Values from experiment

Q: What activation energy of diffusion has been measured for Zn (hcp, for Zn)?
A: 92 kJ/mol.

Task: give the experimental result for LiNbO3 (into X-cut crystal, for Er, along a, 1273 to 1373 K).
Answer: activation energy of diffusion 289 kJ/mol

Q: What activation energy of diffusion has been measured for Mg2SiO4 (Pnma, forsterite, 18O tracer, for O, 1573 to 1873 K)?
A: 293 kJ/mol.

Task: give the experimental result for Be (for Be, 838 to 1338 K).
Answer: activation energy of diffusion 165 kJ/mol

Q: What activation energy of diffusion has been measured for Pr (polycrystal, α, for Co, 885 to 1036 K)?
A: 69 kJ/mol.

Q: What activation energy of diffusion has been measured for Ag0.72Cd0.28 (for Ag, 773 to 1173 K)?
A: 156 kJ/mol.

Task: give the experimental result for Pb (fcc, for Pb).
Answer: activation energy of diffusion 107 kJ/mol

Task: give the experimental result for Sn (tetragonal, for Au, along c).
Answer: activation energy of diffusion 46 kJ/mol

Task: give the experimental result for Fe0.98V0.02 (polycrystal, for V, 1273 to 1723 K).
Answer: activation energy of diffusion 241 kJ/mol

Task: give the experimental result for Ni0.677Cr0.323 (for Ni, 1313 to 1548 K).
Answer: activation energy of diffusion 295 kJ/mol

Q: What activation energy of diffusion has been measured for Zn (P63/mmc, hcp, self-diffusion, for Zn, along c)?
A: 92 kJ/mol.

Q: What activation energy of diffusion has been measured for Al2O3 (polycrystal, for Pm, 1623 to 1813 K)?
A: 657 kJ/mol.

Task: give the experimental result for Bi (for Bi, along c, 483 to 543 K).
Answer: activation energy of diffusion 130 kJ/mol

Task: give the experimental result for Ge (Fd-3m, diamond cubic, for Ge).
Answer: activation energy of diffusion 324 kJ/mol

Q: What activation energy of diffusion has been measured for V (protium, absence of trapping, for H)?
A: 4.3 kJ/mol.

Task: give the experimental result for KAlSi3O8 (sanidine, nominally dry, for O).
Answer: activation energy of diffusion 245 kJ/mol

Task: give the experimental result for Tm2O3 (for O, 1288 to 1508 K).
Answer: activation energy of diffusion 191 kJ/mol

Q: What activation energy of diffusion has been measured for Ti (alpha, for Al, in the basal plane, 1036 to 1140 K)?
A: 329 kJ/mol.

Q: What activation energy of diffusion has been measured for Mo0.5Nb0.5 (chemical interdiffusion, for Mo, 2073 to 2438 K)?
A: 574 kJ/mol.

Q: What activation energy of diffusion has been measured for Nb0.10Ti0.90 (polycrystal, for Fe, 1123 to 1573 K)?
A: 146 kJ/mol.

Task: give the experimental result for Ag0.974Tl0.026 (polycrystal, for Ag, 913 to 1073 K).
Answer: activation energy of diffusion 175 kJ/mol

Q: What activation energy of diffusion has been measured for Cd (for Cd, along c, 420 to 600 K)?
A: 78 kJ/mol.

Q: What activation energy of diffusion has been measured for Ni (for Al, 1400 to 1600 K)?
A: 268 kJ/mol.

Task: give the experimental result for Ag0.9911Sb0.0089 (for Ag, 823 to 1173 K).
Answer: activation energy of diffusion 179 kJ/mol